Values from experiment

ZnO (P63mc, film, wurtzite, spray pyrolysis on glass at 450 C) | lab-measured | unit cell a = 3.242 Å, c = 5.202 Å
NdPt4Ge12 (filled skutterudite) | lab-measured | unit cell a = 8.607 Å
Al71.8Ni12.7Co15.5 (decagonal quasicrystal, type II superstructure, rounded period along tenfold axis, along c) | lab-measured | unit cell c = 8 Å
YbFeZnO4 (R-3m, (1,1)-type) | lab-measured | unit cell c = 25.3 Å
CdF2 (after shock compression, metastable) | lab-measured | unit cell a = 5.382 Å
InSb (F-43m, zinc blende, principal phase of zone-levelled In-Sb-Te ingot) | lab-measured | unit cell a = 6.47 Å
ZnGa2O4 (Fd-3m, spinel) | lab-measured | unit cell a = 8.32 Å
CuDy3SiS7 (hexagonal) | lab-measured | unit cell c = 5.665 Å
TbO1.809 (triclinic, n = 10 1/3) | lab-measured | unit cell a = 13.8 Å, b = 16.2 Å, c = 12.1 Å
HgBa2Ca2Cu3O8 (P4/mmm, Hg-1223) | lab-measured | unit cell a = 3.85 Å
(La0.9Ba0.1)2CuO4 (orthorhombic) | lab-measured | unit cell a = 5.354 Å, b = 5.408 Å, c = 13.264 Å
Tl2Ca2Ba2Cu3O10 (I4/mmm) | lab-measured | unit cell a = 3.85 Å, c = 35.9 Å
TiC | lab-measured | unit cell a = 4.32 Å
Te (hexagonal, selenium structure) | lab-measured | unit cell a = 4.44 Å, c = 5.91 Å
PuGe3 (cubic) | lab-measured | unit cell a = 4.223 Å
Th1.6U2.4(PO4)4P2O7 (powder) | lab-measured | unit cell a = 12.758 Å, b = 10.373 Å, c = 6.998 Å